Experimental results

| formula | standard entropy [J/(mol K)], experimental |
|---|---|
| HgCl2 (298 K) | 145.97 |